Measurements on Au (moderate temperatures, up to 400 F) yield a linear thermal expansion coefficient of 14 10⁻⁶/K.

Measurements on BeO (ceramic, 298 to 373 K) yield a linear thermal expansion coefficient of 5.5 10⁻⁶/K.

By experiment, one obtains for ZnFe2O4 (298 to 773 K) a linear thermal expansion coefficient of 9.05 10⁻⁶/K.

Measurements on Ni (83 to 273 K) yield a linear thermal expansion coefficient of 9.95 10⁻⁶/K.

By experiment, one obtains for MgO (673 K) a linear thermal expansion coefficient of 14.1 10⁻⁶/K.

By experiment, one obtains for La0.4Sr0.6Ti0.4Mn0.6O3 (mean, in air, oxygen-nonstoichiometric, 303 to 1373 K) a linear thermal expansion coefficient of 11.9 10⁻⁶/K.

By experiment, one obtains for Mo a linear thermal expansion coefficient of 4.6 10⁻⁶/K.

Measurements on Al0.9908Mo0.0092 (rapidly quenched foil, 3.2 wt% Mo, 573 K) yield a linear thermal expansion coefficient of 20.43 10⁻⁶/K.